Some typical values of the band-gap energy are 1.1 eV for AgTlS₂ and 0 eV for TlV₆S₈.